Reported measurements

Experiment gives FeCl3 (298 K) a formation enthalpy of -403.34 kJ/mol.